Experimental results

| compound | bulk modulus [GPa], experimental |
|---|---|
| CaMgSi2O6 (diopside, adiabatic, 298 K) | 113 |
| SiC (polycrystal) | 214 |
| AgCl (from single-crystal elastic constants, 298 K) | 44.2 |
| MgSiO3 (ilmenite, isothermal) | 212 |
| H2O (hexagonal ice, adiabatic, Hill average from single-crystal elastic constants, 250 K) | 8.7 |
| In0.53Ga0.47As (lattice-matched to InP) | 69 |
| Mg0.9804In0.0196 (hexagonal, derived from measured stiffnesses, Voigt and Reuss averages equal, 298 K) | 35.8 |
| Sc (hcp) | 53 |
| Mo (bcc) | 273 |
| NiCoFeCrPd (fcc, third-order Birch-Murnaghan fit) | 168 |
| KBr (Fm-3m, rock salt, adiabatic, from single-crystal constants, 300 K) | 15.04 |
| BaSO4 (barite, isotropic polycrystal average) | 54.5 |
| Ni24.25Co24.25Fe24.25Cr24.25Pd3 (fcc, third-order Birch-Murnaghan fit) | 171 |
| Al67Ti25Ni8 (Pm-3m, L1_2) | 116 |
| Mo (bcc, from measured elastic constants) | 262.57 |
| K (from cubic single-crystal elastic constants, 295 K) | 3.3 |
| ZnSe | 64 |
| Re (300 K) | 372 |
| Mg0.058Fe0.942O (Fm-3m, B1, isothermal, third-order Birch-Murnaghan fit, helium medium) | 155.3 |
| Fe3O4 (magnetite) | 183 |
| SiO2 (low quartz) | 38.3 |
| YBa2Cu3O6.93 (Birch fit at low pressure with B' = 28) | 115 |
| Mg1.8Fe0.2SiO4 (Pnma, olivine, isothermal, 300 K) | 128 |
| Ge (Fd-3m, diamond, 300 K) | 71.3 |